[experimental] UGaNi (P-62m, Fe2P type, high-temperature linear region, along a): linear thermal expansion coefficient = 14 10⁻⁶/K
[experimental] Nb (Im-3m, bcc): linear thermal expansion coefficient = 6.9 10⁻⁶/K
[experimental] U (298.15 K): linear thermal expansion coefficient = 13 10⁻⁶/K
[experimental] Ce0.8Sm0.2O1.9: linear thermal expansion coefficient = 12 10⁻⁶/K
[experimental] Co (800 K): linear thermal expansion coefficient = 15 10⁻⁶/K
[experimental] S (polycrystal, 273 to 373 K): linear thermal expansion coefficient = 61 10⁻⁶/K
[experimental] ThO2 (mean over range, 298 to 1273 K): linear thermal expansion coefficient = 9.2 10⁻⁶/K
[experimental] Si3N4 (ceramic, hot pressed): linear thermal expansion coefficient = 3.5 10⁻⁶/K
[experimental] La3Ga5.5Ta0.5O14 (langatate, along c): linear thermal expansion coefficient = 3.8 10⁻⁶/K
[experimental] HfC (ceramic, mean up to the stated temperature): linear thermal expansion coefficient = 6.2 10⁻⁶/K
[experimental] Al2O3 (average value): linear thermal expansion coefficient = 7.6 10⁻⁶/K
[experimental] CeC2 (I4/mmm, polycrystal, CaC2 type, 373 to 1173 K): linear thermal expansion coefficient = 14 10⁻⁶/K
[experimental] Lu2(MoO4)3 (Pbcn, orthorhombic Sc2(WO4)3 type, average linear, 298 to 1073 K): linear thermal expansion coefficient = -6 10⁻⁶/K
[experimental] Mo (Im-3m, bcc, 100 K): linear thermal expansion coefficient = 2.8 10⁻⁶/K
[experimental] SiO2 (amorphous, fused silica, Corning 7940): linear thermal expansion coefficient = 0.56 10⁻⁶/K
[experimental] Ca2MnO3.8F0.2 (I4/mmm, powder, K2NiF4 type, mean below 500 C, where c has its minimum, along c): linear thermal expansion coefficient = -10 10⁻⁶/K
[experimental] LiCl (293 K): linear thermal expansion coefficient = 44 10⁻⁶/K
[experimental] S (orthorhombic, along a, 298 K): linear thermal expansion coefficient = 71 10⁻⁶/K
[experimental] Zn2SiO4 (R-3, willemite, in the basal plane, 300 K): linear thermal expansion coefficient = 0.15 10⁻⁶/K
[experimental] Ca6Th4(SiO4)6O2 (along a, 298 K): linear thermal expansion coefficient = 7.6 10⁻⁶/K
[experimental] Nb (1073 K): linear thermal expansion coefficient = 9 10⁻⁶/K
[experimental] Ge (918 K): linear thermal expansion coefficient = 7.5 10⁻⁶/K
[experimental] Al0.997Zr0.003 (polycrystal, rapidly quenched foil, 1.0 wt% Zr, 423 K): linear thermal expansion coefficient = 24 10⁻⁶/K
[experimental] Ca0.8Mg1.2Si2O6 (C2/c, clinopyroxene, along a*, 143 to 973 K): linear thermal expansion coefficient = 6.1 10⁻⁶/K